Laboratory data

formula, source, melting point [°C]
Al2(SO4)3(H2O)12, lab-measured, 112